By experiment, one obtains for LiAlSiO4 (β-eucryptite, mean, tetrahedral Si1 site, for Si-O) a bond length of 1.6 Å.
Measurements on N2H5ClO4 (C2/c, for N-N) yield a bond length of 1.5 Å.
Measurements on SnCl3(PO2Cl2)(POCl3) (in PO2Cl2 group, one of two inequivalent bonds, for P-O) yield a bond length of 1.5 Å.
Measurements on Sb (rhombohedral, for Sb-Sb, 293 K) yield a bond length of 2.9 Å.
By experiment, one obtains for Ti3SiC2 (312 MAX phase, for Ti-Si) a bond length of 2.7 Å.
By experiment, one obtains for AgNpO2(SeO3) (β, Se(2) site, for Se-O) a bond length of 1.7 Å.
Measurements on CeO2 (Fm-3m, fluorite, for Ce-O) yield a bond length of 2.4 Å.
By experiment, one obtains for Cd (P63/mmc, hexagonal, shorter of two neighbour distances, for Cd-Cd) a bond length of 3 Å.
Measurements on Te (P3121, α-Te, for Te-Te) yield a bond length of 2.8 Å.
By experiment, one obtains for BrF4Sb2F11 (monoclinic, axial F in BrF4 cation, for Br-F) a bond length of 1.9 Å.
Measurements on Sr(N3)2 (shorter of two Sr-N sets, orthorhombic, for Sr-N) yield a bond length of 2.6 Å.
By experiment, one obtains for MgSO4(H2O)4 (water 4, H1, for O-H) a bond length of 0.96 Å.
By experiment, one obtains for FeSiO3 (ferrosilite, mean of 6 bonds, M2 site, for Fe-O) a bond length of 2.2 Å.
By experiment, one obtains for Hg2Br2 (for Hg-Hg) a bond length of 2.5 Å.
Measurements on OsSb2 (loellingite, for Sb-Sb, 298 K) yield a bond length of 2.9 Å.
By experiment, one obtains for Np (orthorhombic, for Np-Np, 298 K) a bond length of 2.6 Å.
By experiment, one obtains for BaZrF6 (β, B-site F of ZrF8 dodecahedron, for Zr-F) a bond length of 2 Å.
Measurements on Cs3VCl6(H2O)4 (Immm, for V-Cl) yield a bond length of 2.4 Å.
Measurements on Th6Mn23 (Fm-3m, Th6Mn23 type, for Th-Th) yield a bond length of 3.6 Å.
Measurements on KNiF3 (for Ni-F) yield a bond length of 2 Å.
By experiment, one obtains for Li0.75Zn1.5Cr0.75F6 (P42/mnm, trirutile, octahedron average, mixed 2a site Li0.75Zn0.25, for (Li,Zn)-F) a bond length of 2 Å.
By experiment, one obtains for P (Cmce, black phosphorus, orthorhombic, for P-P) a bond length of 2.2 Å.
By experiment, one obtains for (NbSe4)10I3 (P4/mcc, tetragonal, iodine on 1/2 1/2 z axis, eight Se neighbours, for I-Se) a bond length of 3.5 Å.
Measurements on TaS3 (P21/m, monoclinic, shortest metal-anion distance, for Ta-S) yield a bond length of 2.5 Å.